Experimental results

[experimental] Ca (mean over 0-100 C, 273 to 373 K): heat capacity = 26.5 J/(mol K)
[experimental] Zr (hexagonal, 298 K): heat capacity = 25.2 J/(mol K)
[experimental] Fe (bcc, 298 K): heat capacity = 24.5 J/(mol K)
[experimental] Ca (Crystal I, 298.15 K): heat capacity = 25.929 J/(mol K)
[experimental] NaF (mean over the temperature range, 288 to 326 K): heat capacity = 47 J/(mol K)
[experimental] K2CuCl4(H2O)2: heat capacity = 253.22 J/(mol K)
[experimental] Be (polycrystal): heat capacity = 16.78 J/(mol K)
[experimental] Er (298 K): heat capacity = 28.12 J/(mol K)
[experimental] Au (approximate value, temperature nominal, 273 K): heat capacity = 24.8 J/(mol K)
[experimental] Al (298.15 K): heat capacity = 24.33 J/(mol K)
[experimental] Al (mean specific heat): heat capacity = 24.2 J/(mol K)
[experimental] Ti3O5 (298 K): heat capacity = 151.48 J/(mol K)
[experimental] B (crystalline, 298 K): heat capacity = 11.2 J/(mol K)
[experimental] Zr (mean over the temperature range, 273 to 373 K): heat capacity = 25.2 J/(mol K)
[experimental] Sr (alpha, 298.15 K): heat capacity = 26.791 J/(mol K)
[experimental] Gd (293 K): heat capacity = 36.2 J/(mol K)